Experimental results

[measured] Pb8O2(OH)2(CO3)5 (P63/mmc, somersetite): unit cell = a = 5.243 Å, c = 40.624 Å
[measured] CaSiO3 (triclinic wollastonite): unit cell = a = 7.94 Å, b = 7.32 Å, c = 7.07 Å
[measured] Be2NH4P3O10: unit cell = a = 12.202 Å, b = 8.645 Å, c = 8.949 Å
[measured] Rb2PtF6 (trigonal): unit cell = a = 5.96 Å, c = 4.83 Å